Laboratory data

Experiment gives In (I4/mmm, body-centered tetragonal, along c) a linear thermal expansion coefficient of -7.5 10⁻⁶/K. Experiment gives Cr2AlC (211 MAX phase, along a) a linear thermal expansion coefficient of 13.3 10⁻⁶/K. Experiments find that NaCl (Fm-3m, rock salt, 273 K) has a linear thermal expansion coefficient of 38.59 10⁻⁶/K. Experiment gives Mg2Al4Si5O18 (μ-cordierite, 298 to 1273 K) a linear thermal expansion coefficient of 4.72 10⁻⁶/K. Experiment gives Ti2SC (along c) a linear thermal expansion coefficient of 8.8 10⁻⁶/K. Experiment gives Mo (crucible material) a linear thermal expansion coefficient of 5 10⁻⁶/K. Experiments find that Re has a linear thermal expansion coefficient of 6.1 10⁻⁶/K. Experiment gives Cr2AlC a linear thermal expansion coefficient of 12.8 10⁻⁶/K.